formula	elastic constant C44 (experimental) [GPa]
Gd3Ga5O12 (garnet, 293 K)	90.4
Ag0.3Zn0.7 (hcp)	41
Ti0.27V0.73 (Im-3m, bcc, 300 K)	41.6
NaCl (Fm-3m, NaCl type, 300 K)	12.78